Reported measurements

As measured, Al (99.99%, 200 K) is found to have a thermal conductivity of 240 W/(m K). SmTe (lattice part, 300 K) was studied experimentally, and its thermal conductivity equals 1.09 W/(m K).